Laboratory data

[measured] NdYb3S6 (monoclinic, unique axis c (gamma angle given)): unit cell = a = 10.82 Å, b = 11.13 Å, c = 3.9 Å
[measured] RaF2 (Fm-3m, fluorite type): unit cell = a = 6.37 Å